| compound | band gap [eV], experimental |
|---|---|
| WO3 (real distorted structure, not cubic) | 2.4 |
| Pb0.8Sn0.2Te (direct, 77 K) | 0.1 |
| CuGa0.75In0.25Se2 (I-42d, chalcopyrite) | 1.5 |
| KF (Fm-3m, NaCl structure) | 10.7 |
| Zn(NH3)6Ag4Zn4Sn3Se13 (cubic, n-type) | 2.1 |
| HfO2 (film, ALD film about 20 nm thick, O 1s energy-loss onset) | 5.2 |
| BP (approximate value) | 2.1 |
| HgS (α, direct) | 2.0 |
| ZnS (cubic, direct, fit extrapolated to 0 K, 0 K) | 3.8 |
| AgFeSe2 | 0.2 |
| C | 5.3 |
| MoO3 (α, orthorhombic, bulk, approximate value) | 3.0 |
| ZnGeAs2 | 1.0 |
| InAs0.8P0.2 (zero-temperature gap Eg0) | 0.6 |
| Ga0.92In0.08As (film, 300 K) | 1.3 |
| Pb7Bi4Se13 (monoclinic) | 0.3 |
| Ga0.56In0.44P (film, direct, vapour-phase epitaxy, 300 K) | 1.9 |
| InSb (approximate value) | 0.2 |
| BaSe (indirect, X-Γ, 2 K) | 3.4 |
| NaF (Fm-3m, NaCl structure) | 11.6 |
| CdGeAs2 (I-42d, chalcopyrite, 298 K) | 0.5 |
| InAs (direct, from extrapolation of squared absorption coefficient, optical absorption, 298 K) | 0.3 |
| SiO2 (amorphous, film, chemical oxide film, EELS) | 9.0 |
| Cd0.017Zn0.983O (film, pulsed laser deposited on sapphire) | 3.2 |